Measured properties

formula, source, superconducting temperature [K]
Bi2Sr2Sm1.64Ce0.36Cu2O10 (P4/nmm), lab-measured, 16
Ir3Y (hR13 (Be3Nb type)), lab-measured, 3.5